By experiment, one obtains for Sn (white, 298 K) a standard entropy of 51.6 J/(mol K).
Measurements on Sb (298 K) yield a standard entropy of 45.52 J/(mol K).
Measurements on Mg7Si8O22(OH)2 (anthophyllite, 298.15 K) yield a standard entropy of 536 J/(mol K).
Measurements on As4S4 (P21/c, realgar, 298.15 K) yield a standard entropy of 254.1 J/(mol K).
Measurements on W2C (hexagonal, 298 K) yield a standard entropy of 81.6 J/(mol K).
By experiment, one obtains for Mg3Si2O5(OH)4 (chrysotile, antigorite, 298.15 K) a standard entropy of 221.3 J/(mol K).
Measurements on LiClO4 (298.15 K) yield a standard entropy of 125.52 J/(mol K).
By experiment, one obtains for KBr (298 K) a standard entropy of 95.6 J/(mol K).
By experiment, one obtains for Ca2SiO4 (Ca-olivine, 298.15 K) a standard entropy of 120.5 J/(mol K).
By experiment, one obtains for CuS (298 K) a standard entropy of 66.48 J/(mol K).
Measurements on NaCN yield a standard entropy of 118.4 J/(mol K).
By experiment, one obtains for Be(OH)2 (298 K) a standard entropy of 51.9 J/(mol K).